Measured properties

According to lab measurements, Tm (293 K) has a heat capacity of 28 J/(mol K).
In the laboratory, ZnSe (300 K) shows a heat capacity of 49 J/(mol K).
According to lab measurements, Si3N4 (ceramic, hot-pressed, 296 K) has a heat capacity of 109 J/(mol K).
In the laboratory, MgO (Fm-3m, periclase, 298 K) shows a heat capacity of 37.2 J/(mol K).